Values from experiment

BeAl2O4 (chrysoberyl, Cr-doped (alexandrite), 298 K) by measurement -> density 3.7 g/cm³
BaMn2FeOSi2O7(OH) (C2/m, ericssonite, measured, intergrown with orthoericssonite) by measurement -> density 4.21 g/cm³
HoP by measurement -> density 7.304 g/cm³
AlO(OH) (diaspore) by measurement -> density 3.36 g/cm³
NbC by measurement -> density 7.7 g/cm³
KN(NO2)2 by measurement -> density 2.171 g/cm³
Cs4Th(NCS)8(H2O)2 (P21/c, monoclinic, 298 K) by measurement -> density 2.755 g/cm³
FeTeO3(OH)(H2O) (sonoraite) by measurement -> density 3.95 g/cm³
Al (99.4+% purity) by measurement -> density 2.7 g/cm³
Mg3Si4O10(OH)2 (talc, given as specific gravity) by measurement -> density 2.8 g/cm³
TiOSO4 (Pmn21, orthorhombic) by measurement -> density 2.96 g/cm³
Br (solid, 0 K) by measurement -> density 4.2 g/cm³
CsAl3Mo9P11O59 (hexagonal) by measurement -> density 3.88 g/cm³
Cu2C2(H2O) by measurement -> density 3.975 g/cm³
Ba7Sn5S15 (hexagonal, calculated from X-ray cell) by measurement -> density 4.411 g/cm³
In by measurement -> density 7.33 g/cm³
Pt0.798Ir0.202 (composition converted from weight percent) by measurement -> density 21.61 g/cm³
SrH2 by measurement -> density 3.269 g/cm³
Be3Al2Si6O18 (beryl, specific gravity of mineral) by measurement -> density 2.7 g/cm³
NbC (Fm-3m, NaCl type, X-ray density) by measurement -> density 7.85 g/cm³
Be3Al2Si6O18 (beryl, approximate average for gem material, from specific gravity) by measurement -> density 2.7 g/cm³
PuP (Fm-3m, NaCl type) by measurement -> density 9.87 g/cm³
Pa (A26) by measurement -> density 15.37 g/cm³
Pb9Cu8Ag3Cl21(OH)16(H2O) (boleite) by measurement -> density 5.1 g/cm³